{"formula": "Pt0.863Ir0.099Ru0.038", "source": "lab-measured", "resistivity [μΩ cm]": 30.4}